{"formula": "HBO2 (orthorhombic α)", "source": "measured", "unit cell": "a = 8.015 Å, b = 9.679 Å, c = 6.244 Å"}